By experiment, one obtains for GaN (film, n-type, untreated surface, annealed at 400 C, ideality 1.25, effective barrier lowered by interface defects, with Pt) a Schottky barrier for electrons of 0.69 eV.

Measurements on InP (n-type, with Au) yield a Schottky barrier for electrons of 0.42 eV.

By experiment, one obtains for ZnO ((000-1) face, high-defect crystal, remote oxygen plasma, air-exposed, ideality factor 1.58, with Ir) a Schottky barrier for electrons of 0.69 eV.

Measurements on SiO2 (amorphous, film, SiO2 electron affinity taken as 0.9 eV, with Hg) yield a Schottky barrier for electrons of 4.3 eV.

Measurements on In0.52Al0.48As (unintentionally doped, with Pt) yield a Schottky barrier for electrons of 0.623 eV.

Measurements on GaAs (n-type, with Cu) yield a Schottky barrier for electrons of 1.08 eV.

Measurements on Si (n-type, chemically prepared surface, with Mo, 300 K) yield a Schottky barrier for electrons of 0.56 eV.

By experiment, one obtains for Si (with NiSi) a Schottky barrier for electrons of 0.65 eV.

By experiment, one obtains for GaAs (film, (001) face, 1e+16 carriers per cm³, epitaxial Al grown in situ by MBE on As-stabilized c(2x8) surface, with Al) a Schottky barrier for electrons of 0.7 eV.

Measurements on Al2O3 (film, with Al) yield a Schottky barrier for electrons of 1.1 eV.

By experiment, one obtains for GaN (film, (0001) face, Ni/Au contact, unintentionally doped, as-grown or TBCl-etched surface, ideality factor about 1.1, with Ni, 298 K) a Schottky barrier for electrons of 1.11 eV.

Measurements on Si (amorphous, film, a-Si:H, hydrogenated amorphous silicon (a-Si:H), with Cr) yield a Schottky barrier for electrons of 0.7 eV.